composition, source, refractive index
"Cu2(AsO4)(OH) (Pnnm, at 589 nm, olivenite, natural sample, least principal value)", experimental, 1.772
"NH4H2AsO4 (at 546 nm, along c)", experimental, 1.525